Experimental results

Q: What diffusion coefficient has been measured for Sn0.02Ti0.98 (β, intrinsic diffusion in a concentration gradient, for Sn, 1523 K)?
A: 9.18e-09 cm²/s.

Q: What diffusion coefficient has been measured for U0.99543Co0.00457 (γ (bcc), self-diffusion of U in dilute U-Co solid solution, for U, 1095.55 K)?
A: 1.06e-08 cm²/s.

Task: give the experimental result for Fe (α, for Fe, 1023 K).
Answer: diffusion coefficient 3e-13 cm²/s

Q: What diffusion coefficient has been measured for Pb (for Pb, 455 K)?
A: 4.7e-13 cm²/s.

Q: What diffusion coefficient has been measured for La2NiO4 (Ruddlesden-Popper, self-diffusion, oxygen excess O4+delta, for O, 873 K)?
A: 8.7e-09 cm²/s.

Q: What diffusion coefficient has been measured for Si (some tabulated values extrapolated from lower temperatures, for P, 1473 K)?
A: 3e-12 cm²/s.

Task: give the experimental result for Be (P63/mmc, α, hcp, Au-implanted, solubility-limited, for Au, in the basal plane, 938 K).
Answer: diffusion coefficient 2.8e-12 cm²/s

Task: give the experimental result for Mg0.8Mn1.2SiO4 (olivine, Mn-Mg interdiffusion, for Mn, along c, 1473 K).
Answer: diffusion coefficient 5.4e-11 cm²/s

Q: What diffusion coefficient has been measured for Fe (polycrystal, for Ni, 1409 K)?
A: 6e-12 cm²/s.

Q: What diffusion coefficient has been measured for GaAs (Si3N4-capped anneal, Cr redistribution toward surface, for Cr, 1123 K)?
A: 8.7e-12 cm²/s.

Q: What diffusion coefficient has been measured for CuI (interdiffusion, about 5 mol% concentration difference, for Ag, 753 K)?
A: 2.38e-05 cm²/s.

Task: give the experimental result for Al2O3 (crystalline layer regrown from Zn-implanted amorphous layer, 1e16 Zn/cm2, estimated from FWHM increase, for Zn, 1173 K).
Answer: diffusion coefficient 2.9e-15 cm²/s

Q: What diffusion coefficient has been measured for Al (interdiffusion, 1.26 at.% Ag initially, for Ag, 846 K)?
A: 3.5e-09 cm²/s.

Q: What diffusion coefficient has been measured for Si (approximate, for Ce, 1323 K)?
A: 3.9e-13 cm²/s.

Task: give the experimental result for InSb (57Co tracer, depth about 50 um, one of three depth-dependent mechanisms, for Co, 693 K).
Answer: diffusion coefficient 7e-10 cm²/s

Q: What diffusion coefficient has been measured for Fe (α, for C, 1058 K)?
A: 2.11e-06 cm²/s.